| formula | refractive index, experimental |
|---|---|
| BeMg3Al8O16 (at 589 nm, taaffeite, greatest principal value) | 1.723 |
| Pb4Cu4Cl8(OH)8(H2O) (at 589 nm, cumengite, along c) | 1.965 |
| Al2Si2O5(OH)4 (at 589 nm, dickite) | 1.563 |
| (NH4)3H(SO4)2 (at 589 nm, middle principal value) | 1.502 |
| Na0.558Ca0.442Al1.442Si2.558O8 (at 589 nm, plagioclase (andesine), low temperature modification, greatest principal value) | 1.559 |
| NiCl2(H2O)2 (at 589 nm, middle principal value, 293 K) | 1.723 |
| ZnS (F-43m, at 10000 nm, cubic) | 2.1986 |
| ZnS (at 10000 nm) | 2.2 |
| Ge28Sb12Se60 (amorphous, infrared glass) | 2.62 |
| SiC (P63mc, at 589 nm, 6H, in the basal plane) | 2.6488 |
| K2Mg(SO4)2(H2O)4 (C2/m, at 589 nm, leonite, middle principal value) | 1.483 |
| Ge40S60 (amorphous, infrared-transmitting glass) | 2.3 |
| Ca2P2O7 (at 589 nm, in the basal plane) | 1.624 |
| Sr10(PO4)6F2 (at 589 nm, apatite, synthetic, along c) | 1.619 |
| CdSe (at 2360 nm, along c, 293 K) | 2.48 |
| LiNaB2F6 (at 589 nm, middle principal value) | 1.33 |
| K (film, at 312 nm, evaporated) | 0.39 |
| H2O (at 589 nm, ice) | 1.308 |
| (NH4)2Ni(SO4)2(H2O)6 (P21/c, at 589 nm, monoclinic, H4_4, greatest principal value) | 1.5081 |
| KFe3(SO4)2(OH)6 (at 589 nm, jarosite, along c) | 1.72 |
| K4CdCl6 (at 589 nm, in the basal plane, 298 K) | 1.5906 |
| GaSb (7e+16 carriers per cm³, at 2000 nm, p-type, 300 K) | 3.789 |
| ThSiO4 (P21/c, at 589 nm, huttonite (monazite type), mean index, natural mineral) | 1.9 |
| CaSiO3 (at 589 nm, parawollastonite (wollastonite-2M, monoclinic), least principal value) | 1.618 |